Values from experiment

## Al (473 K)
Experimental results
thermal conductivity: 227.95 W/(m K)

## La2Zr2O7 (673 K)
Experimental results
thermal conductivity: 1.8 W/(m K)